Laboratory data

[measured] HgCl (298 K): formation enthalpy = -31.84 kcal/mol
[measured] Fe3C (298 K): formation enthalpy = 5 kcal/mol
[measured] RhO (298 K): formation enthalpy = -21.7 kcal/mol
[measured] RbCNS (298 K): formation enthalpy = -54 kcal/mol
[measured] PdS2 (298 K): formation enthalpy = -19.4 kcal/mol
[measured] SbOCl (298 K): formation enthalpy = -91 kcal/mol
[measured] AgBr: formation enthalpy = -22.7 kcal/mol
[measured] Tl2O (298 K): formation enthalpy = -41.9 kcal/mol